BiRu is a metal ($E_g$ = 0 eV). Ruthenium diarsenide (RuAs2) has a band gap of 0.8 eV.